## Nb3Ge (Pm-3n, A-15, approximate)
Measured results
superconducting temperature: 23 K